{"formula": "CdGeAs2", "source": "lab-measured", "elastic constant C66 [GPa]": 42}
{"formula": "GaN (P63mc, wurtzite, bulk)", "source": "lab-measured", "elastic constant C66 [GPa]": 123}
{"formula": "SiO2 (α-quartz, 573 K)", "source": "lab-measured", "elastic constant C66 [GPa]": 43}
{"formula": "Mg1.8Fe0.2SiO4 (olivine, 1100 K)", "source": "lab-measured", "elastic constant C66 [GPa]": 66}
{"formula": "(NH4)2SO4 (orthorhombic, 293 K)", "source": "lab-measured", "elastic constant C66 [GPa]": 9.7}
{"formula": "TeO2 (P41212, paratellurite)", "source": "lab-measured", "elastic constant C66 [GPa]": 67}
{"formula": "BaMgF4 (293 K)", "source": "lab-measured", "elastic constant C66 [GPa]": 25}
{"formula": "Y (P63/mmc, hcp, 300 K)", "source": "lab-measured", "elastic constant C66 [GPa]": 25}
{"formula": "Ba2NaNb5O15 (orthorhombic 2mm)", "source": "lab-measured", "elastic constant C66 [GPa]": 76}
{"formula": "BaTiO3 (tetragonal, constant electric field)", "source": "lab-measured", "elastic constant C66 [GPa]": 120}
{"formula": "MgF2 (P42/mnm, sellaite)", "source": "lab-measured", "elastic constant C66 [GPa]": 96}
{"formula": "KH2AsO4 (tetragonal)", "source": "lab-measured", "elastic constant C66 [GPa]": 6.6}